formula	activation energy of diffusion (measured) [eV]
InSb (for Se)	1.87
Ti (Im-3m, β, above about 1200 C, for Cr)	2.8404
In (interstitial, for Au)	0.3
GaAs (for Al)	4.3
Si (intrinsic, for B)	3.46
Zn (dilute, for Cd, along c, 497 to 689 K)	0.888
Ge (intrinsic, tracer self-diffusion, for Ge, 808 to 1177 K)	3.09
AlSb (from AlSb growth between Al and Sb layers, for Sb)	1.6
Cu (for Cu, 958 to 1335 K)	2.0433
GaAs (dependent on As pressure, for Mn)	2.49
SiC (from vapor phase, for Al)	6.1
KBr (vacancy pair contribution only, for Br)	2.6
Pt (for Au, 850 to 1265 K)	2.61
NaCl (heavily doped with ZnCl2, for Zn, 823 to 1053 K)	0.51
InAs (F-43m, zincblende, for Ge)	1.17
Ta2O5 (L, for O)	1.6